Values from experiment

## KF(H2O)4
Measured results
melting point: 18 °C

## BN (P63/mmc, hexagonal, approximate)
Measured results
melting point: 2730 °C

## LaF3 (P-3c1)
Measured results
melting point: 1490 °C

## WF6
Measured results
melting point: 0.5 °C

## AlCl3 (sublimes at 180 C at ambient pressure)
Measured results
melting point: 193 °C

## LiTl
Measured results
melting point: 508 °C

## K2SbI5 (incongruent)
Measured results
melting point: 390 °C

## TiO2
Measured results
melting point: 1850 °C

## PuI3 (approximate)
Measured results
melting point: 777 °C

## ZrO2 (β)
Measured results
melting point: 2690 °C

## CaCl2(H2O)6 (incongruent, to dihydrate)
Measured results
melting point: 29 °C

## Cs2O
Measured results
melting point: 490 °C